[measured] H2O (P63/mmc, ice Ih, low frequency, 253.15 K): static permittivity = 100